Ba₃Si₆O₁₂N₂ has a 5.25 eV band gap. YMO (YMnO₃) has a band gap of about 1.28 eV.